| Compound | $E_g$ (eV) |
|---|---|
| Bi₁₂O₁₅Cl₆ | 2.54 |
| Pb₇Bi₄Se₁₃ | 0.29 |
| bismuth oxide fluoride (BiOF) | 3.6 |
| CaMnBi₂ | 0 |